[experimental] UN (recommended value, 298 K): formation enthalpy = -72.4 kcal/mol
[experimental] LiReO4 (298 K): formation enthalpy = -253.4 kcal/mol
[experimental] SrS (298 K): formation enthalpy = -108 kcal/mol
[experimental] TiCl3 (298 K): formation enthalpy = -172.3 kcal/mol